formula	Poisson's ratio (measured)
Fe (α, bcc, 298 K)	0.283
ReO3 (cubic, Hill average from single-crystal elastic constants, 300 K)	0.212
CaLa2S4	0.25
TiC (ceramic)	0.216
Ni (fcc, load along [110], transverse strain along [1-10]; from measured elastic constants, along [110], 0 K)	-0.051
SiO2 (amorphous, annealed glass, 298 K)	0.165
Ge ((111) face, in the plane of a (111) wafer)	0.249
Al23O27N5 (ceramic, γ-AlON)	0.24
RbMnF3 (Pm-3m, perovskite, Hill average of measured single-crystal constants, 300 K)	0.284
Al2O3 (-S13/S11, stress along a, contraction along c, along a, 298 K)	0.15
LiNbO3 (trigonal, Hill average of single-crystal constants, adiabatic, 293 K)	0.258
Cu (polycrystal, 300 K)	0.355
WSi2	0.14
Sn	0.36
C60 (pristine fullerite)	0.31
Si (polycrystal, isotropic aggregate average computed from measured single-crystal constants, 300 K)	0.223
NH4H2PO4	0.325
C (film, diamond, CVD diamond)	0.07
Er (298 K)	0.24
SiC (ceramic, beta, sintered, about 93% dense)	0.16
RbCdF3 (Pm-3m, perovskite (cubic), Hill average from single-crystal constants, 298 K)	0.316
Al2O3 (ceramic, cutting-tool ceramic)	0.24
Ge (quasi-isotropic, 298 K)	0.2105
Na	0.342